Laboratory data

SiO2 (amorphous) by measurement -> density 2.201 g/cm³
K2Mn2(SO4)3 (P213, langbeinite type, 289 K) by measurement -> density 3.017 g/cm³
In1.8Sb0.2Se3 (hexagonal, experimental density) by measurement -> density 5.98 g/cm³
Po (α) by measurement -> density 9.14 g/cm³
ZnAs2 by measurement -> density 5.08 g/cm³
Na6(SO4)2FCl (Fm-3m, sulphohalite) by measurement -> density 2.505 g/cm³
P (yellow) by measurement -> density 1.84 g/cm³
CaHAsO4(H2O)2 (pharmacolite, natural crystals, 288 K) by measurement -> density 2.73 g/cm³
CeAl3(PO4)2(OH)6 (florencite, natural mineral, mixed rare earths) by measurement -> density 3.586 g/cm³
Na2SO4(H2O)10 (mirabilite, given as specific gravity) by measurement -> density 1.464 g/cm³
Al2(SO4)(PO4)F(H2O)7.5 (arangasite, monoclinic, calculated from X-ray cell) by measurement -> density 2.001 g/cm³
Sr10(SiO4)3(SO4)3F2 (hexagonal, directly measured, not X-ray density) by measurement -> density 4 g/cm³
Pu (α, monoclinic, 293 K) by measurement -> density 19.82 g/cm³
Bi4Ge3O12 (undoped) by measurement -> density 7.13 g/cm³
NdBa2HfO5.5 (Fm-3m) by measurement -> density 7.812 g/cm³
ScB12 (I4/mmm, tetragonal, X-ray density from cell) by measurement -> density 2.89 g/cm³